Reported measurements

Experiments find that Ho (initial density of shock samples) has a density of 8.73 g/cm³.